Values from experiment

formula, source, plasma energy [eV]
"K (extrapolated from infrared, 300 K)", experimental, 3.84
TaSi2, experimental, 3.45